Values from experiment

By experiment, one obtains for Si (acceptor (uncertain), for CoHx complex) a defect level below the conduction band of 0.26 eV. Measurements on Si (donor, approximate, for interstitial boron-interstitial oxygen pair (BiOi)) yield a defect level below the conduction band of 0.25 eV. Measurements on Si (single donor, +/0, interstitial, for V) yield a defect level below the conduction band of 0.45 eV. Measurements on GaP (acceptor, Ti2+/Ti3+, Ga site, for Ti) yield a defect level below the conduction band of 0.48 eV. Measurements on SiC (R3m, 15R, deep level, single donor (+|0), earlier assigned as acceptor (0|-), for W) yield a defect level below the conduction band of 1.1 eV. By experiment, one obtains for Si (acceptor, ion-implanted Ge, anneals out at 550 C, for Ge) a defect level below the conduction band of 0.14 eV. Measurements on Si (donor (0/+), interstitial Ti, tentative assignment, for TiH complex) yield a defect level below the conduction band of 0.34 eV. Measurements on KCl (optical ionisation threshold, not thermal depth, for F' centre (two electrons at an anion vacancy)) yield a defect level below the conduction band of 1.1 eV.